Laboratory data

compound	Néel temperature (measured) [K]
TmCu2Si2 (approximate)	2.8